{"formula": "Nd3Ga5O12 (garnet, 293 K)", "source": "measured", "elastic constant C44 [GPa]": 84}
{"formula": "Sn (semiconducting form)", "source": "measured", "elastic constant C44 [GPa]": 36}